{"formula": "Th (100 K)", "source": "measured", "Seebeck coefficient [μV/K]": 0.6}
{"formula": "Ag (473 K)", "source": "measured", "Seebeck coefficient [μV/K]": 2.5}
{"formula": "Tl", "source": "measured", "Seebeck coefficient [μV/K]": 0.4}
{"formula": "Pd (1273.1 K)", "source": "measured", "Seebeck coefficient [μV/K]": -39.38}
{"formula": "Al65Cu20Ru15 (icosahedral quasicrystal, 298 K)", "source": "measured", "Seebeck coefficient [μV/K]": 27}
{"formula": "BiCuSeO (P4/nmm, 1e+18 carriers per cm³, p-type, undoped, 298 K)", "source": "measured", "Seebeck coefficient [μV/K]": 349}
{"formula": "Ag6.5Sb6.5Ge37Te50 (1.3e+21 carriers per cm³, cubic, p-type, carrier density at 300 K, 720 K)", "source": "measured", "Seebeck coefficient [μV/K]": 178}
{"formula": "YC2", "source": "measured", "Seebeck coefficient [μV/K]": -4.9}
{"formula": "NbB2 (arc-melted, 300 K)", "source": "measured", "Seebeck coefficient [μV/K]": -3.7}
{"formula": "Co2TiGe (300 K)", "source": "measured", "Seebeck coefficient [μV/K]": -22}
{"formula": "Au (500 K)", "source": "measured", "Seebeck coefficient [μV/K]": 2.86}
{"formula": "La (older Pb reference scale, 100 K)", "source": "measured", "Seebeck coefficient [μV/K]": 0.3}